[experimental] LiNbO3 (constant stress (unclamped), in the basal plane): static permittivity = 84